Measured properties

| compound | elastic constant C12 [GPa], measured |
|---|---|
| SiO2 (α quartz) | 7 |
| Mg2SiO4 (forsterite, 1700 K) | 51 |
| Ru (hexagonal, 293 K) | 187 |
| Fe | 147 |
| SiO2 (α-quartz, constant electric field, average of literature values, 298 K) | 7.1 |
| NaBrO3 | 17 |
| InAs (293 K) | 45 |
| KI (fcc, adiabatic, 300 K) | 4 |